Experimental results

Fe3B (I-4, body-centered tetragonal, Fe3P type, Fe III (8g) site, at 4.2 or 77 K, for Fe) by measurement -> hyperfine field 242 kOe
NdSb (for Nd, 4.2 K) by measurement -> hyperfine field 3090 kOe
Fe (polycrystal, dilute Co impurity in Fe, low temperature (0.85-4.5 K), for Co) by measurement -> hyperfine field 300 kOe
Co0.5Zn0.5Fe2O4 (Fd-3m, spinel, octahedral B site, for Fe, 298 K) by measurement -> hyperfine field 456.33 kOe
Fe (bulk, for Fe, 4.2 K) by measurement -> hyperfine field 340 kOe
FeTiO3 (R-3, ilmenite, Fe2+, for Fe, 4.2 K) by measurement -> hyperfine field 56 kOe
Fe2O3 (powder, hematite, natural, in sedimentary rock, possibly Al/Ti substituted, for Fe, 78 K) by measurement -> hyperfine field 522 kOe
Fe1.5Mn1.5Si (A,C site, for Fe, 77 K) by measurement -> hyperfine field 25 kOe
Fe3F8(H2O)2 (C2/m, Fe2+ site, for Fe) by measurement -> hyperfine field 47 kOe
FeBr2 (for Fe) by measurement -> hyperfine field 29.6 kOe
Fe5C2 (χ, site with intermediate field, for Fe, 298 K) by measurement -> hyperfine field 186 kOe
Fe2(SO4)3 (monoclinic, Fe(1) site, for Fe, 16.1 K) by measurement -> hyperfine field 473 kOe
Co0.30Pd0.70 (at 57Fe probe nuclei, for Fe, 80 K) by measurement -> hyperfine field 305 kOe
Fe (bulk metallic iron, for Fe, 4.2 K) by measurement -> hyperfine field 340 kOe
DyFeO3 (orthoferrite, extrapolated to 0 K, for Fe) by measurement -> hyperfine field 548 kOe
Fe3O4 (magnetite, tetrahedral A site, magnetite in rust formed in chloride solution, for Fe) by measurement -> hyperfine field 489 kOe
ErCrO3 (for Er, 4.2 K) by measurement -> hyperfine field 5300 kOe
Fe2.82O4 (spinel, octahedral B-site Fe3+, for Fe, 298 K) by measurement -> hyperfine field 501.9 kOe
Fe (at dilute implanted 175Lu impurity in the host, for Lu, 300 K) by measurement -> hyperfine field 483 kOe
AgFe2S3 (sternbergite, for Fe, 300 K) by measurement -> hyperfine field 266 kOe
Y2Fe17N2.6 (weighted average over sites, for Fe, 85 K) by measurement -> hyperfine field 349 kOe
Fe0.7Co0.3Si (ferromagnetic phase, approximate value, for Co) by measurement -> hyperfine field 9 kOe
CdCr2S4 (57Fe probe in host, for Fe, 0 K) by measurement -> hyperfine field 51 kOe
LuFe2 (Fd-3m, polycrystal, MgCu2 type, Fe site 1, easy direction [110], for Fe, 80 K) by measurement -> hyperfine field 207 kOe
CuCr2Te4 (Fd-3m, spinel, for Cr, 1.4 K) by measurement -> hyperfine field 151.1 kOe
FeBr2 (for Fe) by measurement -> hyperfine field 30 kOe
BiFeO3 (perovskite, value at 0 K, for Fe, 0 K) by measurement -> hyperfine field 555 kOe
Sr0.85La0.15FeO2.575 (brownmillerite-type, proposed trigonal-bipyramidal site, for Fe, 298 K) by measurement -> hyperfine field 488 kOe
GdCu4Al8 (for Gd, 4.1 K) by measurement -> hyperfine field 166 kOe
EuAl2 (for Eu, 1.8 K) by measurement -> hyperfine field 278 kOe
EuGe2 (for Eu, 4.2 K) by measurement -> hyperfine field 229 kOe
Mn4Sn (for Sn, 0 K) by measurement -> hyperfine field 45 kOe